Values from experiment

When Pb4(SO4)(CO3)2(OH)2 (leadhillite, specific gravity) is measured, the density is 6.55 g/cm³.
When NH4CaGa(OH)6Mo6O18(H2O)10 (powder, orthorhombic, 298 K) is measured, the density is 3.19 g/cm³.